Measured properties

Measurements on Cs2SnCl6 (Fm-3m, K2PtCl6 type) yield a unit cell of a = 10.35 Å. By experiment, one obtains for SbCu3 (Fm-3m, D0_3 (BiF3 type)) a unit cell of a = 6.01 Å. By experiment, one obtains for RbAuCl4 a unit cell of a = 9.76 Å, b = 5.902 Å, c = 14.116 Å. By experiment, one obtains for Ag2Te (cubic, high-temperature phase, above 137 C) a unit cell of a = 6.57 Å. By experiment, one obtains for YLaS3 (CeTmS3 type, monoclinic, angle is gamma) a unit cell of a = 11.09 Å, b = 21.36 Å, c = 3.98 Å. Measurements on Yb(OH)3 (P63/m) yield a unit cell of a = 6.2 Å, c = 3.46 Å. Measurements on SrCl2 (Fm-3m) yield a unit cell of a = 7 Å. By experiment, one obtains for Cu2FeSiS4 (orthorhombic) a unit cell of c = 6.141 Å. Measurements on MnO yield a unit cell of a = 4.445 Å. Measurements on Ni(OH)2 (powder, β) yield a unit cell of c = 4.607 Å. By experiment, one obtains for Yb(PO3)3 (triclinic) a unit cell of a = 8.361 Å, b = 7.508 Å, c = 6.237 Å. By experiment, one obtains for Ni60.4Sn39.6 (P63/mmc, InNi2 type, Ni3Sn2 HT, composition from EDX/WDS, annealed at 700 °C, in multiphase sample) a unit cell of a = 4.131 Å, c = 5.204 Å. By experiment, one obtains for Pr0.64Ca0.36MnO3 (polycrystal, orthorhombic) a unit cell of a = 5.431 Å, b = 5.457 Å, c = 7.676 Å. Measurements on GeSe2 (GeSe2(h), GeS2(h) type) yield a unit cell of b = 16.796 Å. Measurements on NbSb2 (monoclinic) yield a unit cell of a = 10.239 Å, b = 3.632 Å, c = 8.333 Å. Measurements on BaSi2O5 (orthorhombic) yield a unit cell of a = 4.636 Å. Measurements on K2Hg3Ge2S8 (orthorhombic) yield a unit cell of a = 19.188 Å. By experiment, one obtains for Hg0.043Cd0.957 a unit cell of a = 2.98 Å, c = 5.62 Å. Measurements on Mn3B7O12.65S0.85 (F-43c, powder, cubic boracite type) yield a unit cell of a = 12.269 Å. Measurements on NH4ScF4 (tetragonal, KAlF4 type) yield a unit cell of a = 4.06 Å, c = 6.67 Å. Measurements on Si (boron-doped, 2.0e20 cm-3) yield a unit cell of a = 5.424 Å. By experiment, one obtains for La1.96Sr0.04CuO4 (oxygen-deficient) a unit cell of a = 5.401 Å, b = 5.359 Å, c = 13.169 Å. By experiment, one obtains for NbSn2 (Mg2Cu type) a unit cell of a = 9.85 Å, b = 5.64 Å, c = 19.12 Å. Measurements on La2(CO3)3(H2O)8 (orthorhombic) yield a unit cell of a = 8.984 Å, b = 9.58 Å, c = 17 Å. Measurements on Ca3Fe2(OH)12 yield a unit cell of a = 12.76 Å. Measurements on HgTi3 (Pm-3n, A15, gamma phase, listed for 540-760 C) yield a unit cell of a = 5.189 Å. Measurements on Hf5Si3 (P63/mcm, D8_8 hexagonal) yield a unit cell of a = 7.888 Å, c = 5.557 Å. By experiment, one obtains for RbTiOPO4 a unit cell of b = 6.498 Å. Measurements on CuZn2InSe4 (F-43m, sphalerite type) yield a unit cell of a = 5.733 Å. By experiment, one obtains for Tl2SiSe3 (triclinic) a unit cell of a = 6.875 Å, b = 6.866 Å, c = 8.731 Å. By experiment, one obtains for KAl3(SO4)2(OH)6 (R3m, alunite, 298 K) a unit cell of a = 6.982 Å, c = 17.32 Å. Measurements on Co4Fe(OH)11 (hexagonal) yield a unit cell of a = 3.11 Å, c = 23.1 Å.